Values from experiment

In the laboratory, LaAlO3 (film, LaAlO3 film grown by molecular beam epitaxy on SrTiO3, with SrTiO3, SrTiO3's edge is higher) shows a size of the valence band offset of 0.35 eV.